Laboratory data

ErBa2Cu3O6.24 (tetragonal, annealed in vacuum) by measurement -> unit cell a = 3.854 Å, c = 11.796 Å
TiS2 by measurement -> unit cell c = 5.67 Å